Measured properties

composition, source, breakdown field [kV/cm]
"Ba0.4Sr0.6TiO3 (ceramic, microwave sintered)", experimental, 180
"Bi0.39Na0.61Ti0.78Nb0.22O3 (ceramic, relaxor antiferroelectric)", experimental, 390
"Ba0.7Sr0.3TiO3 (ceramic, 91-98% dense, from P-E loops at 10 Hz, 298 K)", experimental, 60.4